compound & method & volume thermal expansion coefficient [10⁻⁶/K] \\
\hline
KI (194 to 273 K) & experiment & 125 \\
RuO2 (P42/mnm, rutile, 923 K) & experiment & 23.1 \\
Br2 (Cmce, orthorhombic, 167 to 250 K) & experiment & 247 \\
CaMg(CO3)2 (trigonal, 298 K) & experiment & 27.8 \\
C (Fd-3m, diamond, 293 K) & experiment & 2.91 \\
CaF2 (fluorite, 273.15 K) & experiment & 54.9 \\
Fe2O3 (R-3c, hematite, 600 K) & experiment & 34.56 \\
K (160 K) & experiment & 196 \\
Mg3Al2(SiO4)3 (Ia-3d, pyrope garnet, from polynomial fit to volume data, 25-800 °C, 273 K) & experiment & 22 \\
Ti2O3 & experiment & 17 \\
Th (280 K) & experiment & 32.7 \\
I2O5 (mean over range, 78 to 195 K) & experiment & 80 \\